[measured] Ni3P (I-4, schreibersite-type tetragonal, shortest Ni-P distance, Ni(III) site, for Ni-P, 298 K): bond length = 2.2 Å
[measured] PrBa2Cu3O7 (orthorhombic, Cu(1)-O(4) bond, for Cu-O): bond length = 2 Å
[measured] CrFe2O4 (Fd-3m, spinel, tetrahedral A site, mixed cation occupancy, for (Cr,Fe)-O): bond length = 1.9 Å
[measured] Ce (fcc, for Ce-Ce, 298 K): bond length = 3.6 Å
[measured] RaF2 (CaF2 type, for Ra-F): bond length = 2.8 Å
[measured] PbTh(PO4)2 (brabantite, mean first-shell Th-O distance, for Th-O): bond length = 2.5 Å
[measured] NaNH4SeO4(H2O)2 (II, Se(II)-O5, for Se-O, 148 K): bond length = 1.6 Å
[measured] La0.85Zn0.15FeO3 (orthorhombic perovskite, Fe-O1 bond, for Fe-O): bond length = 2 Å
[measured] Sb2O3 (Pccn, valentinite, for Sb-O): bond length = 2 Å
[measured] CdSe (P63mc, wurtzite, three shorter bonds, for Cd-Se): bond length = 2.6 Å
[measured] Zn5(P3O10)2(H2O)17 (mean over all PO4 tetrahedra, for P-O): bond length = 1.5 Å
[measured] Ni66Y33 (amorphous, shorter of two subshells, for Ni-Y): bond length = 2.7 Å